YHg (Pm-3m, CsCl type) by measurement -> unit cell a = 3.677 Å
Bi2O3 (α) by measurement -> unit cell a = 5.848 Å, b = 8.166 Å, c = 7.502 Å